{"formula": "Ho (hexagonal close-packed)", "source": "experimental", "density [g/cm³]": 8.78}
{"formula": "NiAl2O4 (Fd-3m, spinel)", "source": "experimental", "density [g/cm³]": 4.51}
{"formula": "WC (theoretical (fully dense))", "source": "experimental", "density [g/cm³]": 15.7}
{"formula": "LiAlSi2O6 (spodumene)", "source": "experimental", "density [g/cm³]": 3.18}
{"formula": "AlAs (F-43m, zincblende, 300 K)", "source": "experimental", "density [g/cm³]": 3.74}
{"formula": "ZnTe (cubic)", "source": "experimental", "density [g/cm³]": 5.67}
{"formula": "Ba(N3)2 (P21/m)", "source": "experimental", "density [g/cm³]": 3.22}
{"formula": "PBr5 (194 K)", "source": "experimental", "density [g/cm³]": 3.574}
{"formula": "P4O10 (Fdd2, orthorhombic)", "source": "experimental", "density [g/cm³]": 2.7}
{"formula": "KAlGe3O8 (Pnma, paracelsian type)", "source": "experimental", "density [g/cm³]": 3.34}
{"formula": "AuAl (P21/m, distorted MnP (B31) type, X-ray density)", "source": "experimental", "density [g/cm³]": 11}
{"formula": "Fe0.562Ni0.438", "source": "experimental", "density [g/cm³]": 8.17}
{"formula": "U0.898Zr0.102Al2 (Fd-3m, MgCu2 type (C15))", "source": "experimental", "density [g/cm³]": 8}
{"formula": "C0.9H0.1 (amorphous, film, a-C:H, r.f. plasma from benzene, 1500 V bias, sp3/sp2 1.3)", "source": "experimental", "density [g/cm³]": 2.4}
{"formula": "HgSO4 (orthorhombic, specific gravity)", "source": "experimental", "density [g/cm³]": 6.47}
{"formula": "VBe2", "source": "experimental", "density [g/cm³]": 3.834}
{"formula": "Ca(Tb0.5Nb0.5)O3 (perovskite-type)", "source": "experimental", "density [g/cm³]": 5.433}
{"formula": "Ti5O9 (triclinic)", "source": "experimental", "density [g/cm³]": 4.31}
{"formula": "PtI4 (298 K)", "source": "experimental", "density [g/cm³]": 6.06}
{"formula": "RbDySiS4 (orthorhombic, calculated from X-ray cell)", "source": "experimental", "density [g/cm³]": 3.786}
{"formula": "NbSi2 (P6222, CrSi2 type)", "source": "experimental", "density [g/cm³]": 5.72}
{"formula": "FeSO3(H2O)3 (P21/c)", "source": "experimental", "density [g/cm³]": 2.55}
{"formula": "Ta3B4 (orthorhombic)", "source": "experimental", "density [g/cm³]": 13.5}
{"formula": "KNaHAsO4(H2O)7", "source": "experimental", "density [g/cm³]": 1.884}